Values from experiment

In the laboratory, Pb10(OH)2(PO4)6 (P63/m, H5_7 type) shows a unit cell of a = 9.9 Å.
According to lab measurements, ZrMo2 (Fd-3m, C15) has a unit cell of a = 7.59 Å.
In the laboratory, ZnSeO3(H2O)2 (monoclinic, P21/n setting) shows a unit cell of a = 6.49 Å, b = 8.78 Å, c = 7.66 Å.
In the laboratory, La1.7Bi0.3CoMnO6 (powder, orthorhombic perovskite, 298 K) shows a unit cell of a = 5.5 Å, b = 7.78 Å, c = 5.52 Å.
In the laboratory, Ag2In2GeS6 (monoclinic) shows a unit cell of a = 12.23 Å.
In the laboratory, Ti2O (P-3m1, anti-CdI2 type, 298 K) shows a unit cell of a = 2.96 Å.
In the laboratory, LaVO3 (orthorhombic perovskite, 298 K) shows a unit cell of a = 5.55 Å, b = 5.55 Å, c = 7.83 Å.
According to lab measurements, Tl4Hg3Sb2As8S20 (vrbaite) has a unit cell of b = 23.23 Å, c = 11.22 Å.
In the laboratory, SiC (P63mc, 6H, 298 K) shows a unit cell of a = 3.09 Å, c = 15.12 Å.
According to lab measurements, PuO (fcc) has a unit cell of a = 4.96 Å.
In the laboratory, Si (boron-doped, 2.0e20 cm-3) shows a unit cell of a = 5.42 Å.
In the laboratory, NaBrO3 (unirradiated, 301 K) shows a unit cell of a = 6.71 Å.